Values from experiment

Th (polycrystal, β, for V, 1643 to 1933 K) by measurement -> diffusion prefactor D0 0.019 cm²/s
NaCl (for Cl, 773 to 1023 K) by measurement -> diffusion prefactor D0 61 cm²/s
Al (polycrystal, for Zn, 614 to 920 K) by measurement -> diffusion prefactor D0 0.24 cm²/s
Co0.799Ni0.201 (for Ni, 1137 to 1261 K) by measurement -> diffusion prefactor D0 1.7 cm²/s
Ti (β, chemical interdiffusion, 0-10 at% V, for V, 1173 to 1573 K) by measurement -> diffusion prefactor D0 0.013 cm²/s
Cu0.601Ni0.091Zn0.308 (polycrystal, for Zn, 973 to 1173 K) by measurement -> diffusion prefactor D0 0.39 cm²/s
Pt (for Pt) by measurement -> diffusion prefactor D0 0.33 cm²/s
Ta (for Al, 1750 to 2050 K) by measurement -> diffusion prefactor D0 1.5 cm²/s
KC8 (disordered lattice-liquid phase above Tc, assumes S(Q)=1 at 1.1 A^-1, for K, in the basal plane, 623 to 698 K) by measurement -> diffusion prefactor D0 0.0016 cm²/s
Ag0.859Al0.141 (polycrystal, for Ag, 973 to 1123 K) by measurement -> diffusion prefactor D0 0.73 cm²/s
Fe (Fm-3m, γ (fcc), for O) by measurement -> diffusion prefactor D0 5.8 cm²/s
Zr (polycrystal, β, low-energy term of two-exponential fit, for Zr, 1173 to 2023 K) by measurement -> diffusion prefactor D0 8.5e-05 cm²/s
Fe (α, dilute, below 1800 K, for C) by measurement -> diffusion prefactor D0 0.0079 cm²/s
Al (polycrystal, for Hg, 718 to 862 K) by measurement -> diffusion prefactor D0 15 cm²/s
AgBr (dilute solution, for Na, 453 to 723 K) by measurement -> diffusion prefactor D0 8.8 cm²/s
GaAs (for S, 1023 to 1173 K) by measurement -> diffusion prefactor D0 0.11 cm²/s
Nd (polycrystal, β, for Fe) by measurement -> diffusion prefactor D0 0.01 cm²/s
NiAl2O4 (for Cr) by measurement -> diffusion prefactor D0 0.0012 cm²/s
Nb0.9919Zr0.0081 (polycrystal, for O, 873 to 1373 K) by measurement -> diffusion prefactor D0 0.0011 cm²/s
Se (polycrystal, for Fe, 313 to 373 K) by measurement -> diffusion prefactor D0 1.1e-05 cm²/s
AgCl (for Li, 523 to 673 K) by measurement -> diffusion prefactor D0 11 cm²/s
TaC (reactive diffusion forming the carbide, for C, 2488 to 3018 K) by measurement -> diffusion prefactor D0 8.8 cm²/s
Hf (β, for C, 2073 to 2373 K) by measurement -> diffusion prefactor D0 0.042 cm²/s
Li (Im-3m, bcc, for Na, 323 to 449 K) by measurement -> diffusion prefactor D0 0.41 cm²/s